As measured, Tm (onset of axial wave order) is found to have a Néel temperature of 56 K.
As measured, Er0.8Lu0.2Ni2B2C is found to have a Néel temperature of 5.2 K.
As measured, Nb2Co4O9 (corundum type) is found to have a Néel temperature of 27 K.
As measured, Sr0.9Ce0.1MnO3 (I4/mcm, polycrystal, tetragonal perovskite, approximate, C-type order) is found to have a Néel temperature of 290 K.
As measured, PrB6 (Pm-3m, paramagnetic to incommensurate antiferromagnetic) is found to have a Néel temperature of 6.9 K.
MnTe2 (approximate) was studied experimentally, and its Néel temperature equals 80 K.
DyAsO4 was studied experimentally, and its Néel temperature equals 2.44 K.
UNiGe2 (Cmcm, polycrystal, CeNiSi2 type, sample contains secondary phase, probably UNi2Ge2) was studied experimentally, and its Néel temperature equals 45 K.
CuSeO4(H2O)5 (Cu chain sublattice at (0,0,0), ordering in applied field) was studied experimentally, and its Néel temperature equals 0.125 K.
As measured, Yb0.8Nd0.2FeO3 is found to have a Néel temperature of 640 K.
Tm (P63/mmc, hcp) was studied experimentally, and its Néel temperature equals 57.2 K.
As measured, Mn2GeO4 (Pnma, olivine, highest of three magnetic transitions) is found to have a Néel temperature of 47 K.